Measured properties

compound	bond length (lab-measured) [Å]
Hg (R-3m, A10, for Hg-Hg, 227 K)	3
Sb3O6(OH) (cubic, Sb(V)-O distance, for Sb-O)	2.02
TaS3 (P21/m, monoclinic, Ta I-S(2), triangular base, for Ta-S)	2.527
MgAl2O4 (spinel, mean over octahedral Al site, for Al-O)	1.93
S8O (average S-S; bonds next to the S bearing O are 2.20 A, for S-S)	2.04
TbB4 (P4/mbm, UB4 type, shortest metal-boron distance, M-B(1), for Tb-B)	2.732
CaFe3Si2O8(OH) (Pnma, ilvaite, orthorhombic, average over Fe(B) octahedron, Fe2+, for Fe-O)	2.19
MnAs (NiAs type, for Mn-As)	2.57
CaGa2 (AlB2 type, for Ca-Ga)	3.3
AgCl (for Ag-Cl)	2.77
PuAl2 (Fd-3m, Cu2Mg type, Al-rich, for Al-Al)	2.775
(NH4)2SiF6 (trigonal, for N-H)	1.064
Sn4P3 (R-3m, laitakarite type, within Sn double layer, for Sn-Sn)	3.24
Xe2F3AsF6 (terminal bond in Xe2F3+, for Xe-F)	1.9
HoPd3S4 (Pm-3n, powder, NaPt3O4 type, for Ho-S)	2.8729
Na2Cu(PO3)4 (equatorial Cu-O in elongated CuO6 octahedron, for Cu-O)	1.94